Researchers measured KBO2 (at 589 nm, middle principal value) and found that its refractive index is 1.526.

When NH4Fe(SO4)2(H2O)12 (at 589 nm, alum, 280 to 293 K) is measured, the refractive index is 1.4848.

Researchers measured TiO2 (P42/mnm, at 5000 nm, rutile, in the basal plane) and found that its refractive index is 2.22.

When C (amorphous, film, at 2000 nm, diamond-like carbon, pulsed laser deposited, 51% sp3) is measured, the refractive index is 2.31.

Researchers measured S (at 589 nm, optically biaxial crystal, least principal value) and found that its refractive index is 1.9505.

Researchers measured ZnO (at 529 nm, hexagonal, along c) and found that its refractive index is 2.048.

Researchers measured NaFe(SO4)2(H2O)6 (C2/c, at 589 nm, amarillite, greatest principal value) and found that its refractive index is 1.591.

Researchers measured Al2O3 (at 700 nm, ruby, ruby, about 0.05 wt% Cr2O3, along c) and found that its refractive index is 1.755.

When NaAlSi3O8 (P-1, at 589 nm, albite, natural, Ab 96.4 mol%, least principal value) is measured, the refractive index is 1.5292.

When BaB2O4 (at 266 nm, β, in the basal plane, 293 K) is measured, the refractive index is 1.78.

When CaF2 (Fm-3m, at 400 nm, fluorite, relative to air, 293 K) is measured, the refractive index is 1.4419.

Researchers measured GaAs (F-43m, at 5000 nm, zincblende) and found that its refractive index is 3.3.

When (NH4)2MnF5 (at 620 nm, least principal value) is measured, the refractive index is 1.45.

When CaSO4 (at 589 nm, anhydrite, greatest principal value, 298 K) is measured, the refractive index is 1.613.

Researchers measured NaBi(MoO4)2 (at 589.2 nm, scheelite type, along c) and found that its refractive index is 2.223.

When Gd2(MoO4)3 (at 457.9 nm, orthorhombic, least principal value) is measured, the refractive index is 1.8758.

When GaP (300 K) is measured, the refractive index is 3.45.

Researchers measured Er3Al5O12 (Ia-3d, at 589 nm, garnet) and found that its refractive index is 1.853.

When SrTiO3 (nominal over transparency range) is measured, the refractive index is 2.31.

When Na2ZrSi6O15(H2O)3 (at 589 nm, elpidite, greatest principal value) is measured, the refractive index is 1.577.

When BaHPO4 (at 589 nm, orthorhombic, middle principal value) is measured, the refractive index is 1.63.

When GaP (at 1800 nm) is measured, the refractive index is 3.0439.

When Na2Mg(SO4)2(H2O)4 (at 589 nm, greatest principal value) is measured, the refractive index is 1.4869.

Researchers measured MgCa2Si2O7 (P-421m, at 589 nm, åkermanite, in the basal plane) and found that its refractive index is 1.632.

Researchers measured CdS (at 510 nm) and found that its refractive index is 2.5.

When Si3N4 (amorphous, film, at 619.8 nm, 298 K) is measured, the refractive index is 2.022.

Researchers measured Fe2(SO4)3 (at 589 nm, greatest principal value, 298 K) and found that its refractive index is 1.818.

When Al23O27N5 (ceramic, at 480 nm, AlON) is measured, the refractive index is 1.803.

Researchers measured MgO (at 1500 nm, Irtran 5 material) and found that its refractive index is 1.7156.

Researchers measured ZnTe (at 10000 nm, cubic) and found that its refractive index is 2.684.

When RbTiOPO4 (at 1064.4 nm, middle principal value, 298 K) is measured, the refractive index is 1.7749.

Researchers measured SiO2 (amorphous, at 589 nm, vitreous silica) and found that its refractive index is 1.459.